Reported measurements

| formula | reflectance [%], lab-measured |
|---|---|
| Al (at 248 nm, mainly polished surfaces, 298 K) | 93 |
| CaWO4 (at 25000 nm, scheelite, polished surface) | 9 |
| Ag (film, at 400 nm, coated plane mirror, directional-hemispherical) | 95.6 |
| VS4 (C2/c, at 580 nm, patronite, R1, minimum of anisotropic section) | 19.6 |
| MgAl2O4 (at 470 nm, spinel, natural mineral) | 6.9 |
| Pt (at 9000 nm, polished surface) | 95 |
| PbS (Fm-3m, galena) | 43 |
| W (at 589 nm) | 54.5 |
| NiAs2 (pararammelsbergite, white light (3050 K source), relative to pyrite 54.5%, mean over orientations, 298 K) | 61 |
| As8S9 (P2/c, at 400 nm, alacranite, R2, higher of two polarisations) | 14 |
| NiSb (P63/mmc, at 546 nm, breithauptite, in the basal plane) | 48.2 |
| Ag (at 395 nm, computed from measured optical constants) | 87 |
| C (at 546 nm, graphite, apparent extraordinary reflectance Re', polished mineral section, along c) | 6.2 |
| Ag (at 600 nm, bulk sample, 298 K) | 98.9 |
| V2TiO5 (at 589 nm, berdesinskiite, higher value of bireflectance pair) | 21.2 |
| AuAgTe4 (P2/c, at 580 nm, sylvanite, in air, maximum reflectance Rg, greatest principal value) | 57.4 |
| PbFe4O7 (P312, at 546 nm, plumboferrite, lower of two polarisations) | 24.8 |
| Au (at 400 nm, polished, near-normal incidence) | 36 |
| Au (film, at 650 nm, freshly evaporated mirror coating) | 95.5 |
| RuS2 (Pa-3, at 400 nm, laurite) | 46 |
| Pb2Ag3Sb3S8 (at 600 nm, diaphorite) | 38 |
| FeSe2 (Pnnm, at 400 nm, ferroselite, R2, higher of two polarisations) | 46.6 |
| Al (film, at 400 nm) | 92.6 |
| Ni2FeAs2 (at 540 nm, oregonite) | 48 |
| Ag2Se (at 470 nm, naumannite, orthorhombic) | 36.4 |
| Ge (at 60000 nm) | 37 |
| As4S (at 640 nm, duranusite, R1, lower of two polarisations) | 28.4 |
| CoAsS (Pca21, at 700 nm, cobaltite) | 55.3 |
| Cu6As (P63/mmc, at 700 nm, algodonite) | 68 |
| NiAs2 (Pnnm, at 640 nm, rammelsbergite, R1, polished section) | 55.6 |
| Fe2O3 (R-3c, at 589 nm, hematite, along c) | 23.7 |
| SiC (at 337 nm, 4H, approximate value) | 25 |